Reported measurements

- Si (donor, 0/+, for Cr): defect level below the conduction band (measured) 0.22 eV
- GaAs (donor, for Se): defect level below the conduction band (measured) 0.005 eV
- Si (donor, substitutional, dilute limit, for Sb): defect level below the conduction band (measured) 0.039 eV
- SiC (P63mc, 6H, quasi-cubic sites, tentative identification, thermal activation energy, for silicon vacancy-nitrogen complex): defect level below the conduction band (measured) 0.67 eV
- SiC (6H, for V-N complex): defect level below the conduction band (measured) 0.78 eV
- Si (donor, ionization energy, for As): defect level below the conduction band (measured) 0.054 eV
- SiC (4H, 0/- transition, semi-insulating, for carbon antisite-carbon vacancy pair): defect level below the conduction band (measured) 1.15 eV
- SiC (6H, V3+ charge state level, for V): defect level below the conduction band (measured) 0.6 eV